Values from experiment

- KBr (at 100 kHz, 298 K): static permittivity (experimental) 4.9
- Ca0.5Ba0.5Sc0.5Nb0.5O3 (ceramic, microwave frequency): static permittivity (experimental) 47